In the laboratory, FePO4(H2O)2 shows a density of 2.7 g/cm³.
In the laboratory, Fe4P2S2O17(H2O)12 (destinezite, triclinic) shows a density of 2.27 g/cm³.
In the laboratory, Ag5SbS4 (stephanite, orthorhombic) shows a density of 6.25 g/cm³.
In the laboratory, Pb2Fe(TeO6)Cl (müllerite, trigonal, calculated from X-ray cell) shows a density of 5.812 g/cm³.
According to lab measurements, Pt0.947W0.053 has a density of 21.4 g/cm³.
According to lab measurements, Fe (industrial pure iron) has a density of 7.87 g/cm³.
In the laboratory, Ge2As2Se6 (amorphous) shows a density of 4.4 g/cm³.
In the laboratory, BN (P63/mmc, hexagonal) shows a density of 2.3 g/cm³.
In the laboratory, CaF2 (Fm-3m, fluorite, initial bulk density of shock-wave sample) shows a density of 3.18 g/cm³.
In the laboratory, Hg3Bi2S2Cl8 (monoclinic, calculated from X-ray cell) shows a density of 5.744 g/cm³.
According to lab measurements, NaCl (Fm-3m, halite) has a density of 2.1 g/cm³.
According to lab measurements, W (near STP) has a density of 19.25 g/cm³.
According to lab measurements, BN (cubic) has a density of 3.45 g/cm³.
In the laboratory, Mg3Si2O5(OH)4 (lizardite, 298 K) shows a density of 2.601 g/cm³.
In the laboratory, Ca0.607Mg0.764Fe0.453Al0.273Ti0.081Cr0.036Si1.786O6 (C2/c, augite, X-ray density from cell) shows a density of 3.45 g/cm³.
In the laboratory, Al2O3 (ceramic, 99% alumina, true density) shows a density of 4 g/cm³.